Values from experiment

## NH4Cl (solid, enthalpy per defect pair, derived from intrinsic and extrinsic activation enthalpies)
Measured results
Schottky defect formation energy: 48 kcal/mol